For YMoB₄, the band gap is 0.28 eV. YSe is metallic, so its band gap is 0 eV.